Values from experiment

- Fe0.95O (cubic): formation enthalpy (measured) -266 kJ/mol
- MgO (Fm-3m, periclase, assessed for consistency with phase equilibria, 298 K): formation enthalpy (measured) -602 kJ/mol
- PbTe (Fm-3m, NaCl type (B1), 298 K): formation enthalpy (measured) -70 kJ/mol
- TaCr2 (cubic, 298 K): formation enthalpy (measured) -27 kJ/mol
- H3PO3 (298 K): formation enthalpy (measured) -964 kJ/mol
- GaS (P63/mmc, 298.15 K): formation enthalpy (measured) -209 kJ/mol
- Mg3Si4O10(OH)2 (talc, 298 K): formation enthalpy (measured) -5900 kJ/mol
- AgCl (cubic, 293 K): formation enthalpy (measured) -127 kJ/mol